Values from experiment

By experiment, one obtains for ZrMoFe (P63/mmc, polycrystal, C14 Laves) a unit cell of c = 8.44 Å.
By experiment, one obtains for LiNH2BH3 (β) a unit cell of a = 15.15 Å, b = 7.73 Å, c = 9.27 Å.
By experiment, one obtains for LaBa1.6Ca0.4Cu3O7 (powder, La-123, perovskite-related, oxygen content 7+delta) a unit cell of a = 3.89 Å, c = 11.7 Å.
By experiment, one obtains for Ca3SiO5 (R3m, R, Al-doped, 1473 K) a unit cell of a = 7.13 Å, c = 25.59 Å.
By experiment, one obtains for La2CuO4 (orthorhombic distorted K2NiF4 type) a unit cell of b = 5.41 Å.
By experiment, one obtains for Ni3S2 (R32, heazlewoodite) a unit cell of a = 5.74 Å, c = 7.14 Å.
By experiment, one obtains for Ca(UO2)2(AsO4)2(H2O)6 (P4/nmm, meta-uranospinite) a unit cell of a = 7.14 Å, c = 17 Å.
Measurements on MgFeSiO4 (olivine, 297 K) yield a unit cell of a = 4.79 Å, b = 10.34 Å, c = 6.04 Å.
Measurements on Sr(Ni0.5W0.5)O3 (tetragonal perovskite) yield a unit cell of a = 7.86 Å, c = 7.91 Å.
Measurements on La0.7Sr0.3CrO3 (powder, rhombohedral LaCoO3 type, hexagonal axes) yield a unit cell of a = 5.48 Å, c = 13.3 Å.
By experiment, one obtains for Ag2CdSnS4 (orthorhombic) a unit cell of b = 7.02 Å.
By experiment, one obtains for Ce3Fe27.5V1.5H6.5 (powder) a unit cell of a = 10.68 Å, b = 8.59 Å, c = 9.75 Å.